Experiments find that Th (heat of sublimation to monatomic gas at 298 K, 298 K) has a cohesive energy of 143 kcal/mol.
Experiments find that Rb (heat of vaporization to atoms) has a cohesive energy of 20 kcal/mol.